composition	refractive index (lab-measured)
Be3Al2Si6O18 (at 589 nm, beryl, along c)	1.6
ZnCl2	1.7
ErCl3(H2O)6 (at 589.3 nm, monoclinic, least principal value)	1.6
Bi2OPO4OH (at 589 nm, greatest principal value)	2.1
Cd3In2(GeO4)3 (at 589 nm)	2
MgCl2(H2O)6 (C2/m, at 589 nm, bischofite, greatest principal value)	1.5
YAlO3 (Pnma, at 1079.6 nm, orthorhombic, middle principal value)	1.9
ZnS (powder, Ag-activated scintillator)	2.4
Al2Si4O10(OH)2 (at 589 nm, pyrophyllite, middle principal value, 298 K)	1.6
TiO2 (P42/mnm, at 656 nm, rutile, along c)	2.8
LiAl6(Si7Al)O20(OH)10 (at 589 nm, lunijianlaite, least principal value)	1.6
NaNH4SO4(H2O)2 (at 632.8 nm, lecontite, phase I, along c, 296 K)	1.4
SiC (at 1550 nm)	2.6
CaF2 (Fm-3m, at 600 nm, fluorite)	1.4
Ca0.35Mg1.65Si2O6 (at 589 nm, clinopyroxene, greatest principal value)	1.7
Na2Mg5(PO4)4(H2O)7 (at 589 nm, least principal value)	1.5
As2O3 (at 589 nm, cation coordination 3, mean if anisotropic)	1.8
Ca(OH)2 (at 589 nm, trigonal, in the basal plane)	1.6
Ca3V10O28(H2O)17 (C2, at 589 nm, pascoite, middle principal value)	1.8
Ir3Si5 (film, at 590.4 nm, polycrystalline film)	3.6
Al2SiO5 (at 589 nm, sillimanite)	1.7
NaAlSi3O8 (at 589 nm, low albite, average for natural mineral, middle principal value)	1.5
Al2(SO4)3(H2O)18 (at 589 nm, alunogen, middle principal value)	1.5
ZnSiN2 (film, at 676.4 nm, TE min guided mode, assumed to be n_x, in the basal plane)	2.2
CaMg(CO3)2 (at 589 nm, dolomite, along c)	1.5
PbNb4O11 (at 532.1 nm, greatest principal value)	2.4
MgSO4(H2O)7 (at 589 nm, epsomite)	1.5
PbSe (at 193 nm, 298 K)	0.67
NaHIO3(OH)3(H2O) (at 530 nm, in the basal plane, 298 K)	1.6
Pr2(SO4)3(H2O)8 (C2/c, at 589 nm, least principal value)	1.5
(NH4)2Ca(HPO4)2(H2O)1 (at 589 nm, least principal value)	1.5
Ca4MgAl2Si3O14 (at 589 nm, along c)	1.7